Measured properties

PbNb2O6 (ceramic, orthorhombic tungsten bronze, approximate value) | experimental | ferroelectric Curie temperature 520 °C
KNbO3 (perovskite, cubic-to-tetragonal transition) | experimental | ferroelectric Curie temperature 435 °C
BaFe0.5Ti0.5O3 (film, perovskite, epitaxial on SrTiO3 (100), nominal target composition, inferred from structural transition on heating) | experimental | ferroelectric Curie temperature 220 °C
Pb0.92La0.08Zr0.65Ti0.35O3 (ceramic) | experimental | ferroelectric Curie temperature 110 °C
Sr0.6Ba0.4Nb2O6 (P4bm, tetragonal tungsten bronze) | experimental | ferroelectric Curie temperature 78 °C
PbZr0.52Ti0.48O3 (film, ferroelectric-paraelectric transition, thin film) | experimental | ferroelectric Curie temperature 387 °C
K0.5Na0.5NbO3 (ceramic) | experimental | ferroelectric Curie temperature 400 °C
Pb0.99Nb0.02(Zr0.68Sn0.25Ti0.07)0.98O3 (ceramic) | experimental | ferroelectric Curie temperature 148 °C